Values from experiment

| formula | monoclinic angle β [°], measured |
|---|---|
| Gd3Fe28.0Cr1.0H4.2 (powder) | 97.17 |
| (La0.20Sm0.20Dy0.21Er0.20Nd0.19)2O3 (powder, B-type (monoclinic, Sm2O3 type), after high-temperature XRD experiments, 298 K) | 100.61 |
| W3V5O20 (powder, monoclinic, R-Nb2O5 type) | 91.31 |
| BaV2(HPO4)4(H2O) | 117.91 |
| BaCdFeF7 (BaMnGaF7 type) | 91.27 |
| K6Sn2Se7 (monoclinic) | 102.6 |
| NaHSeO3 | 105.11 |
| Pb2O(SO4) (lanarkite) | 115.93 |